Experimental results

When Si (static (long-wavelength) value) is measured, the refractive index is 3.4.
Researchers measured Sr(PO3)2 (amorphous, at 546.06 nm, melt-quenched glass) and found that its refractive index is 1.6.
When CuFe4(SO4)6(OH)2(H2O)20 (P-1, at 589 nm, cuprocopiapite, greatest principal value) is measured, the refractive index is 1.6.
Researchers measured TiO2 (I41/amd, film, at 550 nm, anatase, 60 nm dip-coated film from tetrabutyl-titanate, baked at 500 °C, lower packing density) and found that its refractive index is 2.2.
Researchers measured Cs3Cu2Sr(CNS)7 (at 589 nm, in the basal plane) and found that its refractive index is 1.9.
Researchers measured TiO2 (I41/amd, at 589.3 nm, anatase, 293 K) and found that its refractive index is 2.5.
Researchers measured CaMn2(BeSiO4)3 (P21/c, at 589 nm, trimerite, least principal value) and found that its refractive index is 1.7.
When Ca5(PO4)3F (at 589 nm, apatite, greatest principal value, 298 K) is measured, the refractive index is 1.6.
Researchers measured Na3K(PO3)4 (at 589 nm, least principal value) and found that its refractive index is 1.5.
When CaCO3 (R-3c, at 630 nm, calcite, in the basal plane) is measured, the refractive index is 1.7.
When LiF (at 1529.5 nm, 293 K) is measured, the refractive index is 1.4.
Researchers measured TiO2 (at 589 nm, rutile, synthetic, least principal value) and found that its refractive index is 2.6.
Researchers measured Ca10(PO4)6(OH)2 (at 589 nm, hydroxyapatite, natural crystal, in the basal plane) and found that its refractive index is 1.6.
Researchers measured K2CO3 (P21/c, at 589 nm, monoclinic, greatest principal value) and found that its refractive index is 1.5.
Researchers measured Na4ClSi3Al3O12 (at 535 nm, sodalite, natural sample, Tl line) and found that its refractive index is 1.5.
Researchers measured CaAl3(PO4)2(OH)5(H2O) (at 589 nm, crandallite, triclinic dimorph, least principal value) and found that its refractive index is 1.6.
When Mg(OH)2 (at 589 nm, trigonal, in the basal plane) is measured, the refractive index is 1.6.
When CaLiAl3BeSi2O10(OH)2 (at 589 nm, bityite, greatest principal value) is measured, the refractive index is 1.7.
Researchers measured Ca4(OH)2Si6O15(H2O)3 (at 589 nm, gyrolite, in the basal plane) and found that its refractive index is 1.5.
When CdS (film, mean over transparent range 0.5-14 um) is measured, the refractive index is 2.3.
Researchers measured K3Na(SO4)2 (P-3m1, at 589 nm, glaserite, in the basal plane, 298 K) and found that its refractive index is 1.5.
When ZnSe (at 12000 nm) is measured, the refractive index is 2.4.
When Zn0.84Mg0.16SO4(H2O)4 (P21/c, at 589 nm, boyleite, least principal value) is measured, the refractive index is 1.5.
Researchers measured TlCl (Pm-3m, at 450 nm, CsCl type) and found that its refractive index is 2.4.